Laboratory data

composition, source, activation energy of diffusion [kJ/mol]
"Fe (Im-3m, α, average of literature values, for S)", experimental, 207.2
"TiAl (P4/mmm, gamma, L1_0, for Ti, in the basal plane)", experimental, 311
"Tl (α, hexagonal, for Tl, along c, 420 to 500 K)", experimental, 95.9
"Fe (Im-3m, α (bcc), for P, 1133 to 1173 K)", experimental, 230
"Zn (for Sn, along c, 571 to 673 K)", experimental, 81.2
"Cu0.997Sb0.003 (polycrystal, for Cu, 1005 to 1145 K)", experimental, 200
"Ge (self-diffusion, below 1200 K, for Ge)", experimental, 308
"Fe (bcc, for N)", experimental, 76.5
"Th (Fm-3m, fcc, for O)", experimental, 205
"Fe0.6Ni0.4 (polycrystal, chemical interdiffusion coefficient, for Ni, 1193 to 1573 K)", experimental, 245.3
"Zr (β, solid solution range, for N, 1193 to 1913 K)", experimental, 128.5
"SiC (lattice diffusion, for C)", experimental, 590.2
"Al0.9995Si0.0005 (interdiffusion, for Si, 723 to 873 K)", experimental, 125
"Fe0.839Cr0.161 (for Fe, 998 to 1050 K)", experimental, 215.6
"Fe (γ, for C, 1123 to 1578 K)", experimental, 148
"TaC (for W, 2403 to 2573 K)", experimental, 595